Reported measurements

LaNiCu4H3 (for H) by measurement -> activation energy of diffusion 381 meV
LaNi5H6 (for H) by measurement -> activation energy of diffusion 242 meV
Hf2RhH2.2 (Fd-3m, E93, for H) by measurement -> activation energy of diffusion 288 meV
LaNi5.2H6 (β, for H, 220 to 310 K) by measurement -> activation energy of diffusion 265 meV
LaCu5H1.5 (for H) by measurement -> activation energy of diffusion 436 meV